Measured properties

composition	unit cell (experimental)
YBa2Cu3O6.2F0.63 (powder, orthorhombic)	a = 3.824 Å, b = 3.894 Å, c = 11.685 Å